Measured properties

composition	density (measured) [g/cm³]
Y3Al5O12 (Ia-3d, garnet)	4.6
Nb2AlC (P63/mmc, theoretical density from lattice parameters)	6.5
Fe3Al2Si3O12 (almandine garnet)	4.3
IrAsS (pyrite type, 298 K)	10
Pb0.965Tl0.035 (296 K)	11
Ca2MgSi2O7 (akermanite, tetragonal, 298 K)	2.9
CoSe (freboldite, calculated from X-ray cell)	7.7
LaAl3(AsO4)2(OH)6 (arsenoflorencite-(La), trigonal, directly measured)	4.2
ZrC (cubic, 293 K)	6.6
Na5P3O10(H2O)6 (triclinic)	2.1
TaB2	13
KNO2 (298 K)	1.9
ScB12 (cubic)	2.8
Sc (approximate)	3
Mg3N2 (Ia-3, Tl2O3 type)	2.7
RbF (Fm-3m, halite type)	3.9